Experimental results

SrCo0.9Nb0.1O3 (tetragonal perovskite-related, oxygen-vacancy ordered, oxygen-deficient (3-delta)) | experimental | unit cell a = 3.878 Å, c = 7.799 Å
WTe2 (orthorhombic WTe2 type) | experimental | unit cell a = 6.27 Å
HoH2 (Fm-3m, fluorite type) | experimental | unit cell a = 5.165 Å
ZnCrMnO4 (tetragonal spinel) | experimental | unit cell a = 8.25 Å, c = 8.62 Å
Cr3C2 (D5_10) | experimental | unit cell a = 2.827 Å, b = 5.53 Å, c = 11.48 Å
UO2 (Fm-3m, fluorite) | experimental | unit cell a = 5.48 Å
TmPdIn (P-62m, Fe2P type) | experimental | unit cell a = 7.628 Å, c = 3.726 Å
Nd(BrO3)3(H2O)9 (P63mc) | experimental | unit cell a = 11.8 Å, c = 6.76 Å
KClO4 (barite type) | experimental | unit cell a = 8.765 Å, b = 5.62 Å, c = 7.205 Å
MnGeO3 (orthopyroxene (enstatite type)) | experimental | unit cell a = 19.29 Å
LuRu1.1Sn3.6 (tetragonal, approximate composition) | experimental | unit cell a = 13.692 Å, c = 9.639 Å
NH4Cl (Fm-3m, B1 (rock-salt), high-temperature phase, above 457 K) | experimental | unit cell a = 6.54 Å
Mg (P63/mmc, hcp) | experimental | unit cell a = 3.203 Å, c = 5.196 Å
LaOAgS (P4/nmm) | experimental | unit cell a = 4.05 Å, c = 9.039 Å
Hg2V2O7 (β, triclinic) | experimental | unit cell a = 8.57 Å, b = 3.58 Å, c = 5.91 Å
NaTiOPO4 (orthorhombic) | experimental | unit cell a = 12.659 Å, b = 6.295 Å, c = 10.606 Å